Experimental results

## K0.5Na0.5NbO3 (Pm-3m, cubic perovskite, 674 K)
Experimental results
unit cell: a = 3.993 Å

## LiSb0.5Cr1.5O4 (Fd-3m, spinel)
Experimental results
unit cell: a = 8.37 Å

## SrSiN2
Experimental results
unit cell: a = 5.975 Å, b = 7.283 Å, c = 5.497 Å

## BaBPO5 (hexagonal)
Experimental results
unit cell: a = 7.109 Å, c = 6.99 Å

## Na0.67Co(Fe(CN)6)0.67 (Fm-3m, cubic, contains 15 wt% water)
Experimental results
unit cell: a = 10.3 Å

## Ni2MnSb (Fm-3m, L2_1)
Experimental results
unit cell: a = 6 Å

## Pb3O4
Experimental results
unit cell: a = 8.788 Å, c = 6.551 Å

## TaBr5 (powder, orthorhombic)
Experimental results
unit cell: c = 18.66 Å